Laboratory data

[experimental] Sb4O4(SO4)(OH)2 (klebelsbergite): unit cell = a = 5.766 Å, b = 11.274 Å, c = 14.887 Å
[experimental] BaMoO4 (powder, tetragonal, ball-milled 5 h at 500 rpm, 24 nm crystallites): unit cell = a = 5.572 Å, c = 12.8 Å
[experimental] (NH4)3Co(NO2)6 (J2_1 or related cubic structure): unit cell = a = 10.8 Å
[experimental] UCo3 (R-3m, PuNi3 type): unit cell = a = 4.849 Å, c = 24.317 Å
[experimental] Pb2SO5 (lanarkite): unit cell = c = 7.066 Å
[experimental] LuNi3.1Ga1.9 (P6/mmm, HoNi2.6Ga2.4 type): unit cell = a = 8.66 Å, c = 4.09 Å
[experimental] Be (hcp, 291 K): unit cell = a = 2.286 Å, c = 3.583 Å
[experimental] NH4NO3 (III): unit cell = a = 7.677 Å
[experimental] TlPbI3: unit cell = a = 4.625 Å, b = 14.885 Å, c = 11.857 Å
[experimental] Cd(OH)2 (γ, nonstandard setting Im): unit cell = a = 5.67 Å, b = 10.25 Å, c = 3.41 Å
[experimental] Ag0.55Hg0.45 (P63/mmc, A3): unit cell = a = 2.99 Å, c = 4.85 Å
[experimental] Fe(SO4)(OH)(H2O)2 (parabutlerite): unit cell = a = 20.13 Å, b = 7.38 Å, c = 7.22 Å